composition, source, piezoelectric coefficient d14 [pC/N]
SiO2 (quartz), measured, -0.723